Measured properties

Measurements on Ag (fcc) yield a Young's modulus of 75.8 GPa. By experiment, one obtains for Ti a Young's modulus of 110.3 GPa. Measurements on C (graphite, carbon whiskers, approximate, in the basal plane) yield a Young's modulus of 800 GPa. By experiment, one obtains for SiO2 (amorphous) a Young's modulus of 73.03 GPa.